| Material | Forbidden gap (eV) |
|---|---|
| Os₂Nb | 0 |
| Nb₄NiSi | 0 |